{"formula": "Er2(SO4)3(H2O)8", "source": "measured", "density [g/cm³]": 3.18}
{"formula": "CuAlSe2 (I-42d, chalcopyrite)", "source": "measured", "density [g/cm³]": 4.7}
{"formula": "V", "source": "measured", "density [g/cm³]": 6.111}
{"formula": "CdAl2S4 (I-4)", "source": "measured", "density [g/cm³]": 3}
{"formula": "FeP4 (C2221, orthorhombic high-pressure (p), 298 K)", "source": "measured", "density [g/cm³]": 4.22}
{"formula": "CrCl3", "source": "measured", "density [g/cm³]": 2.8}
{"formula": "KLiMg2Si4O10F2 (taeniolite)", "source": "measured", "density [g/cm³]": 2.82}
{"formula": "Pb2B2S5 (monoclinic, directly measured, not X-ray)", "source": "measured", "density [g/cm³]": 5.6}
{"formula": "CoCl2(H2O)6 (specific gravity 25/25 C, 298 K)", "source": "measured", "density [g/cm³]": 1.924}
{"formula": "NaH2PO4(H2O) (288 to 298 K)", "source": "measured", "density [g/cm³]": 2.07}
{"formula": "AgCl (Fm-3m, rock salt, X-ray, 300 K)", "source": "measured", "density [g/cm³]": 5.57}
{"formula": "Bi (initial density of shock-compression sample)", "source": "measured", "density [g/cm³]": 9.79}